{"formula": "Tl2Mo6Se6 (alpha-batch sample B, approximate)", "source": "measured", "superconducting temperature [K]": 5.8}
{"formula": "Tl2CaBa2Cu2O8 (2122, pseudo-tetragonal, onset, oxygen content 8+delta)", "source": "measured", "superconducting temperature [K]": 120}
{"formula": "YBa2(Cu0.98Fe0.02)3O7 (powder, orthorhombic, zero resistance, slowly cooled in air)", "source": "measured", "superconducting temperature [K]": 76}
{"formula": "La1.85Sr0.15CuO4 (x approximately 0.15)", "source": "measured", "superconducting temperature [K]": 39}
{"formula": "Ag4Sn (hexagonal)", "source": "measured", "superconducting temperature [K]": 0.1}
{"formula": "AuBa2Y0.6Ca0.4Cu2O7 (Pmmm, Au-1212, nominal composition, approximate)", "source": "measured", "superconducting temperature [K]": 82}
{"formula": "Mo6Te8 (hR15)", "source": "measured", "superconducting temperature [K]": 1.7}
{"formula": "Pd2As (α)", "source": "measured", "superconducting temperature [K]": 0.6}
{"formula": "SmBa2Cu3O7 (orthorhombic YBa2Cu3O7 type, zero resistance, oxygen content 7-y)", "source": "measured", "superconducting temperature [K]": 88}
{"formula": "Hg (α, zero field)", "source": "measured", "superconducting temperature [K]": 4.2}
{"formula": "Tl2Ba2CaCu2O8 (Tl-2212)", "source": "measured", "superconducting temperature [K]": 104}
{"formula": "KTl1.35Hg0.15C4", "source": "measured", "superconducting temperature [K]": 2.5}
{"formula": "Bi2Sr2Ca0.65Y0.35Cu2O8.30", "source": "measured", "superconducting temperature [K]": 74}
{"formula": "LaNiAsO (P4/nmm, ZrCuSiAs type, undoped)", "source": "measured", "superconducting temperature [K]": 2.4}
{"formula": "Mo0.60Re0.395 (Mo content approximate)", "source": "measured", "superconducting temperature [K]": 11}
{"formula": "Ti50Nb25V25 (polycrystal, homogenized 1400 C and quenched)", "source": "measured", "superconducting temperature [K]": 7.3}
{"formula": "Cd0.4Hg0.6", "source": "measured", "superconducting temperature [K]": 1.9}
{"formula": "Hg (solid)", "source": "measured", "superconducting temperature [K]": 4}
{"formula": "Hg0.7Cr0.3Sr2CuO4 (polycrystal, nominal composition)", "source": "measured", "superconducting temperature [K]": 53}
{"formula": "NbReSi", "source": "measured", "superconducting temperature [K]": 5.1}
{"formula": "DyNi2B2C (best crystal, RRR = 70)", "source": "measured", "superconducting temperature [K]": 6.8}
{"formula": "DyNi2B2C (I4/mmm)", "source": "measured", "superconducting temperature [K]": 6}
{"formula": "HgBa2Ca2Cu3O8 (Hg-1223, oxygen excess delta)", "source": "measured", "superconducting temperature [K]": 134}
{"formula": "TlBa2CaCu2O7 (polycrystal, Tl1212, tetragonal, as-sintered, slightly overdoped, nominal oxygen content)", "source": "measured", "superconducting temperature [K]": 80}
{"formula": "Zr75Rh25 (amorphous, metallic glass)", "source": "measured", "superconducting temperature [K]": 4.5}
{"formula": "Y0.7Pr0.3Ba2Cu3O7 (ceramic, zero resistance, oxygen content 7-delta with delta at most 0.1, 16O)", "source": "measured", "superconducting temperature [K]": 60}
{"formula": "Nb5Mo20Re30Ru35Rh10 (P63/mmc, hcp)", "source": "measured", "superconducting temperature [K]": 5.5}
{"formula": "V3Si (Pm-3n, A15)", "source": "measured", "superconducting temperature [K]": 17}
{"formula": "UPt3", "source": "measured", "superconducting temperature [K]": 0.46}
{"formula": "HgBa2CaCu2O6 (P4/mmm, Hg-1212)", "source": "measured", "superconducting temperature [K]": 111}
{"formula": "Y2C2Br0.5I1.5", "source": "measured", "superconducting temperature [K]": 12}
{"formula": "YBa2Cu3O6.9 (orthorhombic)", "source": "measured", "superconducting temperature [K]": 92}